Values from experiment

Researchers measured Ca3Ru2O7 (Cmc21) and found that its magnetic order is antiferromagnetic.
When K2ReCl6 is measured, the magnetic order is antiferromagnetic.
Researchers measured DyVO3 (orthorhombic perovskite) and found that its magnetic order is antiferromagnetic.
Researchers measured GdH1.8 (fcc) and found that its magnetic order is antiferromagnetic.
Researchers measured FeRh (bcc, becomes ferromagnetic on heating) and found that its magnetic order is antiferromagnetic.
Researchers measured UCu3Mn2Al7 (polycrystal) and found that its magnetic order is ferrimagnetic.
When BaZnFe17O27 (W-type) is measured, the magnetic order is ferrimagnetic.
Researchers measured Pr0.5Sr0.5MnO3 (below Neel temperature, ferromagnetic metal above it) and found that its magnetic order is antiferromagnetic.
When Ge0.95Mn0.05Te (Fm-3m, B1) is measured, the magnetic order is ferromagnetic.
Researchers measured MnPS3 (Néel-type, below Néel temperature) and found that its magnetic order is antiferromagnetic.
Researchers measured NaMnO2 (powder, α) and found that its magnetic order is antiferromagnetic.
When Co3V2O8 (Cmce, powder) is measured, the magnetic order is ferromagnetic.